Measured properties

According to lab measurements, KAlSi3O8 (at 589 nm, amazonite, single value) has a refractive index of 1.5. According to lab measurements, Fe2O3 (R-3c, at 589 nm, hematite, least principal value) has a refractive index of 2.9. According to lab measurements, Mg3(BO3)2 (at 589 nm, kotoite, artificial crystal, greatest principal value) has a refractive index of 1.7. According to lab measurements, BaSO4 (Pnma, at 480 nm, baryte, middle principal value, 292 K) has a refractive index of 1.6. According to lab measurements, AgBr (infrared ATR material) has a refractive index of 2.2. In the laboratory, GaAs (approximate, over main infrared transmission range) shows a refractive index of 3.2. According to lab measurements, SrTiO3 (Pm-3m, at 633 nm, cubic perovskite, 298 K) has a refractive index of 2.4. According to lab measurements, Al2(UO2)3(PO4)2(OH)6(H2O)10 (P21/c, at 589 nm, phuralumite, greatest principal value) has a refractive index of 1.6.